NiF2 (298 K) | lab-measured | formation enthalpy -667.3 kJ/mol
CuFe2O4 (298 K) | lab-measured | formation enthalpy -966.5 kJ/mol
NH4Br (solid) | lab-measured | formation enthalpy -273 kJ/mol
K3PO4 (298 K) | lab-measured | formation enthalpy -1950 kJ/mol
InSe | lab-measured | formation enthalpy -120 kJ/mol
CdCl2 (hexagonal, 298 K) | lab-measured | formation enthalpy -391.5 kJ/mol
Li2O | lab-measured | formation enthalpy -590.8 kJ/mol
MnO (manganosite, 298 K) | lab-measured | formation enthalpy -385.22 kJ/mol
Nb2C (α, orthorhombic) | lab-measured | formation enthalpy -186.3 kJ/mol
NiSb | lab-measured | formation enthalpy -65.3 kJ/mol
AgIO3 | lab-measured | formation enthalpy -171.21 kJ/mol
In2O3 (C-M2O3 type, 298 K) | lab-measured | formation enthalpy -926 kJ/mol